Measured properties

Experiments find that Ca5CO3(SiO4)2 (at 589 nm, β, spurrite, middle principal value) has a refractive index of 1.674.
Experiments find that LiNbO3 (at 1064.2 nm, doped with 5 mol% MgO, Li/Nb = 0.97, along c) has a refractive index of 2.1463.
Experiments find that Fe2O3 (at 589 nm, haematite, greatest principal value) has a refractive index of 3.22.
Experiments find that CaTh(PO4)2 (P21/c, at 589 nm, lingaitukuang (brabantite), monazite type, natural mineral with minor rare earths, U and Si, greatest principal value) has a refractive index of 1.725.
Experiment gives Pd (at 579 nm) a refractive index of 1.62.
Experiments find that TlNO3 (Pnma, at 589 nm, orthorhombic) has a refractive index of 1.817.
Experiments find that Mn7(AsO4)2(OH)8 (at 589 nm, allactite, middle principal value) has a refractive index of 1.779.
Experiments find that Be3Al2Si6O18 (P6/mcc, at 589 nm, beryl (emerald), Cr-doped, hydrothermal synthetic (Guilin), contains channel water and Cl, in the basal plane) has a refractive index of 1.577.
Experiment gives NiCl2(H2O)6 (at 589 nm, greatest principal value, 298 K) a refractive index of 1.61.
Experiments find that MgB3O3(OH)5(H2O)5 (P-1, at 589 nm, kurnakovite, greatest principal value) has a refractive index of 1.525.
Experiment gives Na3PO4(H2O)7 (at 589 nm, greatest principal value) a refractive index of 1.478.
Experiments find that AgBr (at 589 nm) has a refractive index of 2.2536.
Experiments find that LaAlO3 (at 299792 nm, at 1 THz) has a refractive index of 4.98.
Experiment gives Mg(BO2)2(H2O)3 (at 589 nm, pinnoite, in the basal plane) a refractive index of 1.565.
Experiments find that CdTe has a refractive index of 2.67.
Experiment gives Mg5(CO3)4(OH)2(H2O)5 (at 589 nm, dypingite, middle principal value) a refractive index of 1.51.